## Si (singly negative vacancy component, intrinsic diffusion, for As)
Experimental results
activation energy of diffusion: 4 eV

## Si (intrinsic doping conditions, for Si)
Experimental results
activation energy of diffusion: 4.8 eV

## Cu (fit to low-temperature data, for Cu)
Experimental results
activation energy of diffusion: 2.1 eV

## SiO2 (amorphous, fused silica, water diffusion, for H2O)
Experimental results
activation energy of diffusion: 0.8 eV

## Ni (below the Curie point, best fit to collected data, for H)
Experimental results
activation energy of diffusion: 0.41 eV

## Au (mono-vacancy contribution, from analysis of several experimental data sets, for Au)
Experimental results
activation energy of diffusion: 1.7 eV

## Nb (interstitial impurity migration, for O)
Experimental results
activation energy of diffusion: 1.2 eV